composition & method & thermal conductivity [W/(cm K)] \\
\hline
BeO (ceramic, sintered, density 2.8 g/cm3, 298 K) & experiment & 1.592 \\
CuTlSe2 (I-42d, chalcopyrite) & experiment & 0.049 \\